| formula | quadrupole splitting [mm/s], measured |
|---|---|
| FeCl2(H2O)4 (low temperature, for Fe) | 3.1 |